Laboratory data

composition & method & unit cell \\
\hline
MnCr2S4 (Fd-3m, spinel) & experiment & a = 10.11 Å \\